composition & method & elastic constant C44 [GPa] \\
\hline
Y (hexagonal, adiabatic, 298 K) & experiment & 24 \\
AgCl (cubic, 298 K) & experiment & 6.2 \\
CsCl (cubic, 298 K) & experiment & 8 \\
Al (Fm-3m, fcc) & experiment & 29 \\
Pd (Fm-3m, fcc) & experiment & 71 \\
GaSb (F-43m, zinc blende) & experiment & 44 \\
SrSO4 (celestite, 298 K) & experiment & 14 \\
Al (180 K) & experiment & 30 \\